composition & method & density [g/cm³] \\
\hline
TiN (Fm-3m, B1, composition about TiN0.97, 298 K) & experiment & 5.39 \\
Ca3N2 (cubic, 298 K) & experiment & 2.67 \\
SiO2 (quartz, yellow gem variety) & experiment & 2.65 \\
Al2Si2O5(OH)4 (kaolinite, specific gravity of pigment) & experiment & 2.6 \\
SiO2 (amorphous, fumed silica, true density without voids) & experiment & 2.2 \\
UAl8Fe4 (I4/mmm, ThMn12 type) & experiment & 5.85 \\
K3Na8Fe(SO4)6(NO3)2(H2O)6 (ungemachite, measured specific gravity) & experiment & 2.287 \\
Cu2GeTe3 (diamond type) & experiment & 6.14 \\
LuB2 & experiment & 9.656 \\
Pd (rounded to integer) & experiment & 12 \\
Hg(ClO3)2 & experiment & 5 \\
KGe (cubic) & experiment & 2.85 \\